Reported measurements

LiNbO3 (trigonal, along c, 298 K) | lab-measured | static permittivity 30